composition	unit cell (experimental)
BaTiO3 (Pm-3m, cubic perovskite, above 200 C)	a = 4.01 Å